- Cu(NO3)2 (Cu 2p1/2, for Cu): core-level binding energy (experimental) 957 eV
- Sc2O3 (film, 2p3/2, for Sc): core-level binding energy (experimental) 401.6 eV
- KBF4 (powder, 2p3/2, relative to vacuum, charging-corrected with C 1s = 290.0 eV, for K): core-level binding energy (experimental) 299.3 eV
- Al2SiO5 (Pnma, sillimanite, Al 2p, octahedral Al site, for Al): core-level binding energy (experimental) 75 eV